Laboratory data

## ZnTe (film)
Measured results
refractive index: 2.8

## ZrSiO4 (I41/amd, at 589 nm, zircon, 298 K)
Measured results
refractive index: 1.92

## Fe3(PO4)2 (P21/c, at 589 nm, sarcopside, natural mineral, least principal value)
Measured results
refractive index: 1.675

## PbS2O6(H2O)4 (at 579 nm, rhombohedral, along c)
Measured results
refractive index: 1.6557

## Mn5(VO4)2(OH)4 (at 589 nm, greatest principal value)
Measured results
refractive index: 1.81

## KAlSiO4 (at 589 nm, kaliophilite, pure end member, in the basal plane)
Measured results
refractive index: 1.532

## UO2SO4(H2O)3 (Pnma, middle principal value)
Measured results
refractive index: 1.589

## TeO2 (at 671 nm, rhombic (tellurite), Li line, middle principal value)
Measured results
refractive index: 2.18

## MnFe2(PO4)2(OH)2(H2O)6 (at 589 nm, strunzite, least principal value)
Measured results
refractive index: 1.619

## Fe2TiO5 (at 671 nm, pseudobrookite, lithium line, least principal value)
Measured results
refractive index: 2.38

## Ca2B6O11(H2O)13 (at 589 nm, inyoite, mean or unspecified direction, monoclinic)
Measured results
refractive index: 1.51

## NaCaB5O6(OH)6(H2O)5 (at 589.3 nm, ulexite, middle principal value)
Measured results
refractive index: 1.505

## Rb2Ni(SO4)2(H2O)6 (at 671 nm, greatest principal value)
Measured results
refractive index: 1.5023

## K0.905Na0.071Ca0.024Al1.024Si2.976O8 (at 589 nm, orthoclase, middle principal value)
Measured results
refractive index: 1.523

## CsI (at 2500 nm)
Measured results
refractive index: 1.7

## NH4HSO4 (at 589 nm, anisotropic crystal)
Measured results
refractive index: 1.473